Reported measurements

[measured] CePdSb (hexagonal): Curie temperature = 17 K
[measured] La0.7Sr0.3Mn0.4Co0.6O3 (polycrystal): Curie temperature = 180 K